Values from experiment

Experiments find that CdBr2 (R-3m, CdCl2 type) has a unit cell of a = 3.95 Å.

Experiment gives ThO2 (Fm-3m, fluorite, 299 K) a unit cell of a = 5.596 Å.

Experiments find that CuGa2.5In2.5Se8 (F-43m, film, sphalerite, cubic sphalerite subcell, spray pyrolysis) has a unit cell of a = 5.76 Å.

Experiment gives Ba1.13Mo8O16 (triclinic cell) a unit cell of a = 7.311 Å, b = 7.453 Å, c = 5.726 Å.

Experiment gives MnGaF5 (β, CaFeF5 type) a unit cell of b = 9.67 Å, c = 7.35 Å.

Experiment gives ZnTm2S4 (olivine type, along b) a unit cell of b = 7.734 Å.

Experiments find that Ag (Fm-3m, fcc) has a unit cell of a = 4.085 Å.

Experiments find that BaAl11O16N (hexagonal) has a unit cell of a = 5.601 Å.

Experiment gives Ba2SiS4 (orthorhombic) a unit cell of a = 8.84 Å.

Experiments find that Cu0.132Zn0.868 (ϵ, hexagonal) has a unit cell of a = 2.76 Å, c = 4.289 Å.

Experiment gives Ba2Fe30O46 (R-3m, X-type) a unit cell of c = 84.11 Å.

Experiment gives Si (face-centred cubic) a unit cell of a = 5.431 Å.

Experiment gives Cu2CdSnS4 (tetragonal) a unit cell of c = 10.826 Å.

Experiments find that Y0.5Sm0.5SrBaCu3O6.94 (polycrystal, orthorhombic perovskite, argon-heated then oxygen-annealed) has a unit cell of a = 3.82 Å, b = 3.87 Å, c = 11.58 Å.

Experiment gives C (graphite, rhombohedral, hexagonal axes) a unit cell of a = 2.456 Å, c = 10.044 Å.

Experiment gives Pb4Zn(OH)6(SO4)2 (zincochenite) a unit cell of a = 5.883 Å, b = 7.938 Å, c = 7.948 Å.

Experiments find that YbAlO3 (P63/mmc) has a unit cell of a = 3.625 Å, c = 10.5 Å.

Experiment gives CaSnS3 (film, orthorhombic) a unit cell of a = 6.687 Å, b = 7.084 Å.

Experiment gives Al1.66O1.98N0.34 (Fd-3m, spinel (gamma-AlON)) a unit cell of a = 7.953 Å.

Experiment gives CaNi(CN)4(H2O)5 a unit cell of a = 17.13 Å, b = 18.76 Å, c = 6.77 Å.

Experiment gives Al2Sb2I12 (monoclinic) a unit cell of a = 16.44 Å, b = 13.183 Å, c = 7.289 Å.

Experiments find that K2Mn2(SO4)3 (manganolangbeinite) has a unit cell of a = 10.014 Å.

Experiments find that CdIn2Te4 (I-4) has a unit cell of c = 12.3 Å.

Experiments find that Ba2Ni3F10 has a unit cell of a = 18.542 Å, b = 5.958 Å, c = 7.821 Å.